Reported measurements

H3PO3 | experimental | heat of fusion 12.8 kJ/mol
B2S3 | experimental | heat of fusion 48.12 kJ/mol
Sb2Te3 (R-3m, trigonal) | experimental | heat of fusion 98.95 kJ/mol
Pr (cubic) | experimental | heat of fusion 6.89 kJ/mol
MnS | experimental | heat of fusion 26.4 kJ/mol
Zn | experimental | heat of fusion 6.6 kJ/mol
Pt (Fm-3m, fcc) | experimental | heat of fusion 22.17 kJ/mol
Li4SiO4 (incongruent melting) | experimental | heat of fusion 31.1 kJ/mol